Experimental results

By experiment, one obtains for La0.25Sr0.75RuO3 a Curie temperature of 79 K.